Experimental results

According to lab measurements, Nb (annealed) has a Vickers hardness of 80 kgf/mm². In the laboratory, Zr (P63/mmc, alpha, hcp) shows a Vickers hardness of 110 kgf/mm². According to lab measurements, ZnS (blende) has a Vickers hardness of 198 kgf/mm². According to lab measurements, MoB2 (film, boride layer grown by boriding the metal) has a Vickers hardness of 2330 kgf/mm². In the laboratory, MgSiO3 (perovskite, 298 K) shows a Vickers hardness of 1800 kgf/mm². In the laboratory, B shows a Vickers hardness of 5000 kgf/mm². In the laboratory, Fe0.75Al0.05Si0.2 (Fm-3m, D03, annealed 100 h at 750 K) shows a Vickers hardness of 536 kgf/mm². In the laboratory, SiC (ceramic, pressureless sintered, 3.14 g/cm3) shows a Vickers hardness of 2570 kgf/mm².